Values from experiment

| compound | core-level binding energy [eV], experimental |
|---|---|
| Hf (4d3/2, for Hf) | 220 |
| CuSO4 (O 1s, for O) | 532.2 |
| Fe4(P2O7)3 (O 1s, C 1s reference 285 eV, for O) | 531.6 |
| CaF2 (Ca 2p, for Ca) | 348.3 |
| Ga2O3 (film, β, 2p3/2, for Ga) | 1117.6 |
| Pd (3p1/2, for Pd) | 559 |
| Cu (3p3/2, for Cu) | 75.1 |
| LiCl (2p3/2, for Cl) | 199.6 |
| Sm (4s1/2, for Sm) | 351 |
| Mo (3d3/2, for Mo) | 231 |
| KI (4s, for I) | 187.2 |
| Cu2Se (3d5/2, for Se) | 54.5 |
| Sb2O3 (3d5/2, for Sb) | 530 |
| La1.85Sr0.15CuO4 (2p1/2 (L2), for Cu) | 953 |
| LaGaBi2 (4f7/2, for Bi) | 156.6 |
| MoO3 (O 1s, average of database entries, for O) | 530.6 |